compound & method & optical gap [eV] \\
\hline
Cu3AsS4 (Pmn21, enargite, absorption, 300 K) & experiment & 1.2 \\
CuInSe2 (film, Cu-poor film, Cu:In:Se = 21.9:25.8:52.3, deposited at 450 C, transmission and reflectance) & experiment & 1.0 \\
Ge0.07Ga0.93N (film, 5.5e+19 carriers per cm³, n-type, Ge-doped, RF sputtered at 150 W, nominal target composition) & experiment & 3.0 \\
Ca2Gd0.98Eu0.02SbO6 (P21/c, powder, monoclinic double perovskite, 2 mol% Eu-doped, diffuse reflectance) & experiment & 4.8 \\
BaBi2O6 (diffuse reflectance) & experiment & 1.9 \\
CuFeO2 (delafossite) & experiment & 1.5 \\
ZrO2 (film, direct allowed transition fit; aerosol-assisted CVD film, Tauc plot) & experiment & 5.9 \\
BaSnO3 (perovskite) & experiment & 3.1 \\
CuCrO2 (film, delafossite, Mg and N co-doped, sputtered) & experiment & 3.5 \\
SnS & experiment & 1.1 \\
ZnO (P63mc, film, wurtzite, annealed nanorod film on Pt-coated glass, 3 M NH4OH bath, UV-Vis reflectance Tauc plot) & experiment & 3.2 \\
InSb (absorption edge, direct, 298 K) & experiment & 0.2 \\
SiC (P63mc, 2H, exciton energy gap, indirect, 2 to 8 K) & experiment & 3.3 \\
BN (amorphous, film, glow discharge deposited, hexagonal-like bonds, approximate) & experiment & 5.0 \\
Pr0.6Ca0.4MnO3 (charge-ordered state, approximate, optical conductivity, 10 K) & experiment & 0.2 \\
TiO2 (film, undoped, plasma immersion ion implantation and deposition) & experiment & 3.2 \\
Ba0.85Ca0.15Zr0.1Ti0.9O3 (ceramic, direct-gap Tauc plot, UV-visible Tauc plot) & experiment & 3.1 \\
InSe (approximate first absorption edge, 5 K) & experiment & 1.4 \\
LiNbO3 (amorphous, film, laser-deposited in 0.06 mbar oxygen, target melt Li/Nb 0.94, optical absorption, 298 K) & experiment & 3.6 \\
Ga2O3 (β, absorption edge, E parallel to [010], along [010]) & experiment & 4.8 \\
Cu2O (powder, cubic, Tauc plot) & experiment & 1.9 \\
Mg0.14Zn0.86O (P63mc, film, wurtzite, transmittance Tauc plot) & experiment & 3.6 \\
SiN1.4H0.75 (amorphous, film, hydrogenated PECVD film, 23.8 at.% H, Tauc plot, 298 K) & experiment & 4.5 \\
CdS (film, chemical bath deposited film) & experiment & 2.4 \\